Laboratory data

| compound | diffusion prefactor D0 [cm²/s], experimental |
|---|---|
| Cr0.382Ni0.618 (fcc, for Ni, 1222 to 1633 K) | 0.004 |
| Mg (for Mg, along c, 773 to 903 K) | 1.78 |
| Ni (for Cu) | 0.4 |
| V (Im-3m, bcc, non-Arrhenius overall; paired with the higher of two activation energies, for V) | 130 |
| Pd0.8Cu0.2 (for T) | 0.0028 |
| NaAlSi3O8 (for Na, 873 to 1213 K) | 0.0005 |
| Fe0.851Ni0.149 (polycrystal, for W) | 1.1 |
| Ti (β, chemical diffusion, for H, 873 to 1273 K) | 0.00195 |
| Al (for Al) | 2.3 |
| Fe (Fm-3m, γ (fcc), dilute, for O) | 2.14 |
| Si (intrinsic, neutral-vacancy term, for B) | 0.037 |
| Si (for C, 1343 to 1673 K) | 0.33 |